Laboratory data

Task: give the experimental result for CuAl4(AsO4)2(OH)8(H2O)4 (ceruleite, triclinic, calculated from X-ray cell).
Answer: density 2.7 g/cm³

Task: give the experimental result for SiO2 (amorphous, synthetic silica glass, initial density).
Answer: density 2.2 g/cm³

Task: give the experimental result for LiAlSiO4 (α-eucryptite).
Answer: density 2.7 g/cm³

Task: give the experimental result for V2O5 (orthorhombic, 291 K).
Answer: density 3.4 g/cm³

Q: What density has been measured for Sb (298 K)?
A: 6.7 g/cm³.

Task: give the experimental result for Zn(BrO3)2(H2O)6 (cubic).
Answer: density 2.6 g/cm³

Q: What density has been measured for Na3MgCl(CO3)2 (Fd-3, northupite, natural crystals)?
A: 2.4 g/cm³.

Q: What density has been measured for CaSiO3 (monoclinic, 298 K)?
A: 2.9 g/cm³.

Q: What density has been measured for S (higher of two allotrope values, 293 K)?
A: 2.1 g/cm³.

Task: give the experimental result for Pb (given as specific gravity, 293 K).
Answer: density 11 g/cm³

Q: What density has been measured for Dy5Co6Sn18 (I41/acd, powder, Tb5Rh6Sn18 type, X-ray density)?
A: 8.8 g/cm³.

Q: What density has been measured for KAlSi3O8 (microcline)?
A: 2.6 g/cm³.

Q: What density has been measured for CsIO4 (rhombic)?
A: 4.3 g/cm³.

Task: give the experimental result for Ag16As2S11 (pearceite, natural mineral, 3.04 wt% Cu, minor Sb, Fe, Zn).
Answer: density 6.3 g/cm³

Task: give the experimental result for Ca3Fe2Si3O12 (Ia-3d, garnet).
Answer: density 3.9 g/cm³

Task: give the experimental result for BeO (ceramic, sintered, approximate, 298 K).
Answer: density 3 g/cm³